Experimental results

| compound | Young's modulus [GPa], experimental |
|---|---|
| AlN (ceramic, 297 K) | 325 |